Laboratory data

Yb2O3 (4d5/2, for Yb) by measurement -> core-level binding energy 184.2 eV
Cu (3p1/2, for Cu) by measurement -> core-level binding energy 77.3 eV
Dy (5p3/2, for Dy) by measurement -> core-level binding energy 23.1 eV
Te (4s, from valence band top, for Te) by measurement -> core-level binding energy 169.4 eV